| compound | breakdown field [kV/cm], experimental |
|---|---|
| Al2O3 (ceramic, 99.5% alumina substrate) | 87 |
| Ba0.4Sr0.6TiO3 (ceramic, grain size 0.5 um) | 243 |